Reported measurements

| composition | unit cell, experimental |
|---|---|
| Sn (α (grey, cubic)) | a = 6.49 Å |
| AlF3 (D0_14) | a = 4.92 Å, c = 12.48 Å |
| GaMg (tI32) | a = 10.53 Å, c = 5.53 Å |
| Ca3Cl2CBN (orthorhombic) | a = 13.867 Å, b = 3.847 Å, c = 11.247 Å |
| Se (α, monoclinic, 298 K) | a = 9.05 Å, b = 9.07 Å, c = 11.61 Å |
| HfRe2 (P63/mmc, C14) | a = 5.248 Å, c = 8.593 Å |
| ZnS (F-43m, sphalerite) | a = 5.392 Å |
| Ga2MgO4 (Fd-3m, spinel) | a = 8.295 Å |
| Zn2GeO4 (powder, Mn-doped, sputtering target) | a = 14.236 Å, c = 9.528 Å |
| Cd(OH)2 (P-3m1, brucite type) | c = 4.71 Å |
| SrBPO5 (trigonal) | a = 6.885 Å |
| UB2 (P6/mmm, C32, B-rich) | a = 3.129 Å, c = 3.989 Å |
| In0.205Al0.795N | a = 3.196 Å, c = 5.138 Å |
| Sn4SI6 (monoclinic) | a = 14.129 Å, b = 4.425 Å, c = 25.15 Å |
| HoBa2Cu3O7 (tetragonal 123, oxygen content 7-δ, 20 K) | a = 3.858 Å, c = 11.65 Å |
| ErCo4B (P6/mmm, CeCo4B type, 298 K) | c = 6.869 Å |
| La2C3 (I-43d, Pu2C3 type) | a = 8.818 Å |
| PbBi2S4 (galenobismuthite) | a = 11.79 Å, b = 4.1 Å, c = 14.59 Å |
| Ta5Si3 (I4/mcm, W5Si3 type (D8m)) | a = 9.862 Å, c = 5.05 Å |
| PuAl3 (hexagonal) | a = 6.1 Å, c = 14.47 Å |
| CeNi2B2C (I4/mmm, 298 K) | c = 10.227 Å |
| MgB2O(OH)6 (P42, pinnoite) | a = 7.617 Å |
| Ga2S3 (F-43m, α (B3), modification below 550 C) | a = 5.18 Å |
| CuSbS2 (chalcostibite) | a = 6.026 Å, b = 14.51 Å, c = 3.8 Å |
| CuRb2Br4(H2O)2 | a = 7.985 Å, c = 8.435 Å |
| CsC60 (fcc rock-salt, 473 K) | a = 14.13 Å |
| FeAsS (arsenopyrite) | a = 6.43 Å, b = 9.53 Å, c = 5.66 Å |
| MnFeCrO4 (Fd-3m, spinel) | a = 8.46 Å |
| FeSe2 (marcasite) | a = 4.79 Å, c = 3.58 Å |
| Ca2SiO4 (β (larnite), synthetic) | a = 5.48 Å, b = 6.76 Å, c = 9.28 Å |
| Sr2CrWO6 (Fm-3m, double perovskite) | a = 7.832 Å |
| Sm0.33TaO3 (tetragonal perovskite) | a = 3.89 Å, c = 7.75 Å |